Laboratory data

formula & method & thermal conductivity [W/(m K)] \\
\hline
AlN (P63mc, polycrystal, wurtzite, polycrystalline substrate, lower-conductivity grade) & experiment & 70 \\
BN (hexagonal, pyrolytic BN, along c, 288 K) & experiment & 0.711 \\
MgO (ceramic, brick, density 3.50 g/cm3, not fully dense, 473 K) & experiment & 25.586 \\
LiYF4 (along a, 202 K) & experiment & 8.3 \\
C (Fd-3m, diamond, high-pressure diamond) & experiment & 2000 \\
NaCl (500 K) & experiment & 4 \\
Pd (Fm-3m, fcc) & experiment & 75 \\
Pu (293 K) & experiment & 6.7 \\
ZrO2 (at theoretical density, 1673 K) & experiment & 2.44 \\
CaSO4 (anhydrite, 273 K) & experiment & 5.15 \\
B4C (ceramic, 11B-enriched (99.52% 11B), 97% dense, 1460 K) & experiment & 10 \\
Mg (400 K) & experiment & 153 \\
ZrC (983 K) & experiment & 35.4 \\
Be (polycrystal, grade O-30H, 298 K) & experiment & 215 \\
SiC (ceramic, high-resistivity insulating ceramic, 298 K) & experiment & 272 \\
Os (residual resistivity 16.7 nohm cm, along c, 4 K) & experiment & 590 \\
CdTe (150 K) & experiment & 18.4 \\
HgCl2 (polycrystal, pressed at 8,000 atm, 273 K) & experiment & 1.3 \\
Al2O3 (R-3c, sapphire, along a, 422 K) & experiment & 22.3 \\
Ta (400 K) & experiment & 58 \\
SiO2 (amorphous, fused silica glass, 400 K) & experiment & 1.51 \\
Al2O3 (ceramic, 99.5% pure, typical value, density 3.87 g/cm3) & experiment & 30 \\
C (Fd-3m, polycrystal, diamond, high quality CVD diamond, 300 K) & experiment & 2000 \\
PbTe (n-type, doped with 0.25% Bi, 773 K) & experiment & 1.3 \\
Ni (1500 K) & experiment & 77 \\
BeO (ceramic, 99.5% pure, 298 K) & experiment & 238 \\
SiB4 (343 K) & experiment & 9.62 \\
BN (ceramic, pressed ceramic, specific gravity 2.09-2.18, along parallel to pressing direction, 1173 K) & experiment & 12.6 \\
C (amorphous, glassy carbon, 293 K) & experiment & 8.4 \\
Ti0.26667Zr0.26667Hf0.26667V0.1Ta0.1CoSb (polycrystal, half-Heusler, lattice part, 323 K) & experiment & 3.3 \\
SiO2 (α-quartz, in the basal plane, 194 K) & experiment & 10 \\
Bi2TeSe2 (n-type) & experiment & 1.45 \\